BaGa2SiS6
Gap: 3.75 eV

Y4GaSbS9
Gap: 2.06 eV

RuGa2
Gap: 0.42 eV

CoGa2O4
Gap: 3.55 eV